## K2CuF4 (tetragonal, adiabatic, Hill average of single-crystal constants, 298 K)
Measured results
bulk modulus: 38 GPa

## FeO (magnesiowustite, isothermal)
Measured results
bulk modulus: 152 GPa